Table 3. Band gap of some solids
Material	$E_g$ (eV)
YbAs	0
CdYb2S4	2.5